Experiments find that RbH2AsO4 (tetragonal) has an elastic constant C33 of 39.2 GPa. Experiments find that ZnO (300 K) has an elastic constant C33 of 209.5 GPa. Experiments find that CsH2AsO4 (tetragonal) has an elastic constant C33 of 39.9 GPa. Experiment gives Al0.85Sc0.15N (film, c-axis oriented sputtered film, 298 K) an elastic constant C33 of 270 GPa.